{"formula": "Ta2O5 (amorphous, film, at 1 MHz, sputtered film, possibly raised by leakage)", "source": "experimental", "static permittivity": 30.9}
{"formula": "S (at 0.1-1 MHz, along b, 296 K)", "source": "experimental", "static permittivity": 3.95}
{"formula": "CaTi0.7Al0.15Ta0.15O3 (ceramic, microwave frequency)", "source": "experimental", "static permittivity": 65}
{"formula": "Pb0.97La0.03Zn0.1Nb0.2Zr0.37Ti0.33O3 (ceramic, perovskite, poled, hot-pressed and annealed, about 1.5% Pb-deficient)", "source": "experimental", "static permittivity": 3457}
{"formula": "TiO2 (ceramic, microwave)", "source": "experimental", "static permittivity": 104}
{"formula": "KBr (298 K)", "source": "experimental", "static permittivity": 4.87}
{"formula": "GaP (zincblende, 298 K)", "source": "experimental", "static permittivity": 11.1}
{"formula": "BeO (ceramic, approximate)", "source": "experimental", "static permittivity": 6.5}
{"formula": "BaTiO3 (point group 4mm, along c)", "source": "experimental", "static permittivity": 100}
{"formula": "GaAs (F-43m, zincblende)", "source": "experimental", "static permittivity": 13.5}
{"formula": "Al6Si2O13 (ceramic, mullite, substrate ceramic)", "source": "experimental", "static permittivity": 6.7}
{"formula": "La4PrCrTi3O15 (ceramic, at 4.7 GHz)", "source": "experimental", "static permittivity": 33.2}
{"formula": "BaSO4 (Pnma, powder, barite, commercial mineral filler)", "source": "experimental", "static permittivity": 7.3}
{"formula": "Al2SiO5 (andalusite, 298 K)", "source": "experimental", "static permittivity": 6.9}
{"formula": "Si (Fd-3m, diamond, at 1 MHz, 77 K)", "source": "experimental", "static permittivity": 11.7}
{"formula": "Sr(Y0.5Nb0.5)O3 (ceramic, at microwave frequencies)", "source": "experimental", "static permittivity": 32}